Experimental results

As measured, Y2Si2O7 (Ce-doped) is found to have a melting point of 1775 °C. As measured, Sb2Se3 is found to have a melting point of 617 °C. As measured, Nb2N (approximate) is found to have a melting point of 2316 °C. SrWO4 was studied experimentally, and its melting point equals 1566 °C. As measured, Fe3O4 (magnetite) is found to have a melting point of 1580 °C. Mo was studied experimentally, and its melting point equals 2624 °C. Gd2Fe17 (incongruent) was studied experimentally, and its melting point equals 1355 °C. As measured, Ce2O3 is found to have a melting point of 2190 °C. CsCdCl3 was studied experimentally, and its melting point equals 545 °C. Fe2B (incongruent) was studied experimentally, and its melting point equals 1389 °C. W was studied experimentally, and its melting point equals 3415 °C. Sr3O2Cl2 (incongruent) was studied experimentally, and its melting point equals 1022 °C. Al4SiO8 (mullite, incongruent; approximately 2Al2O3-SiO2 composition) was studied experimentally, and its melting point equals 1890 °C. As measured, Ca12Al14O32Cl2 (cubic, approximate) is found to have a melting point of 1520 °C. As measured, Ho (P63/mmc, hcp) is found to have a melting point of 1461 °C. HgBr2 was studied experimentally, and its melting point equals 244 °C. As measured, Ag6Si2S7 (congruent) is found to have a melting point of 750 °C. Na3PO4(H2O)12 was studied experimentally, and its melting point equals 69 °C. As measured, InAs is found to have a melting point of 939 °C. TlBr was studied experimentally, and its melting point equals 462 °C. K3TiF7 was studied experimentally, and its melting point equals 775 °C. As measured, V3Si (Pm-3n, A15, congruent, at about 24.5 at.% Si) is found to have a melting point of 1935 °C. GaPO4 (trigonal, 32) was studied experimentally, and its melting point equals 1650 °C. NaI (Tl-doped) was studied experimentally, and its melting point equals 651 °C.